Experimental results

compound, source, Young's modulus [GPa]
"Co (polycrystal, annealed, 293 K)", lab-measured, 211